Q: What saturation magnetostriction has been measured for Fe (derived from difference between saturation and remanence, along [111])?
A: -18.8 10⁻⁶.

Q: What saturation magnetostriction has been measured for CoFe2O4 (Fd-3m, spinel, along [111], 298 K)?
A: 120 10⁻⁶.